Measured properties

[measured] NiTe2 (298 K): standard entropy = 28.76 cal/(mol K)
[measured] TlBrO3 (298 K): standard entropy = 40.3 cal/(mol K)
[measured] SiO2 (amorphous, glass, 298 K): standard entropy = 11.2 cal/(mol K)
[measured] TlCl (298 K): standard entropy = 26.59 cal/(mol K)
[measured] Mg (298 K): standard entropy = 7.77 cal/(mol K)
[measured] Mg3Si4O10(OH)2 (talc, 298 K): standard entropy = 62.3 cal/(mol K)